Measured properties

When CaLaBaCu2.85Fe0.15O7 (P4/mmm, relative to metallic Fe at RT; doublet E, Fe clusters in Cu(1) sites, for Fe, 298 K) is measured, the isomer shift is -0.019 mm/s.
When Sn (beta, against BaSnO3 at room temperature, sample at liquid nitrogen temperature, for Sn) is measured, the isomer shift is 2.6 mm/s.
When Fe3O4 (magnetite, relative to metallic iron; sextet with 495 kG field; mineral in coal, for Fe, 298 K) is measured, the isomer shift is 0.31 mm/s.
When (SnO)5(H2O)2 (relative to alpha-Sn, for Sn) is measured, the isomer shift is 0.85 mm/s.
Researchers measured Sn (I41/amd, β (white tin), tetragonal, relative to SnO2, for Sn) and found that its isomer shift is 2.6 mm/s.
Researchers measured Cu3(Fe(CN)6)2 (relative to iron metal, for Fe, 80 K) and found that its isomer shift is -0.14 mm/s.
When Fe2O3 (maghemite (γ), relative to alpha-Fe; sextet with 49.9 T field, for Fe, 300 K) is measured, the isomer shift is 0.27 mm/s.
When FeCl2 (relative to iron metal at 290 K, for Fe, 77 K) is measured, the isomer shift is 1.2 mm/s.
Researchers measured Cu2CdSnSe4 (relative to BaSnO3 source, for Sn) and found that its isomer shift is 1.6 mm/s.
Researchers measured SnCl4 (relative to CaSnO3 at room temperature, for Sn, 77 K) and found that its isomer shift is 0.8 mm/s.
When Cu2HgSnSe4 (relative to BaSnO3 source, for Sn) is measured, the isomer shift is 1.6 mm/s.
Researchers measured CaFe3Si2O8(OH) (ilvaite, Fe2+ at B site, relative to alpha-Fe, for Fe, 295 K) and found that its isomer shift is 1 mm/s.
When Sn (Fd-3m, α, centre shift relative to SnO2 or BaSnO3, for Sn) is measured, the isomer shift is 2.1 mm/s.
When Fe0.924Mn0.076 (polycrystal, bcc, relative to alpha-Fe; Fe with 2 or more Mn nearest neighbours, for Fe, 298 K) is measured, the isomer shift is -0.037 mm/s.